Reported measurements

When Sb (at 10000 nm, in the basal plane) is measured, the refractive index is 8.1891.
Researchers measured CsI (infrared window material, rounded) and found that its refractive index is 1.7.
When PbO (at 589 nm, litharge, tetragonal, greatest principal value) is measured, the refractive index is 2.665.
Researchers measured CaAl2Si2O8 (at 589 nm, anorthite) and found that its refractive index is 1.583.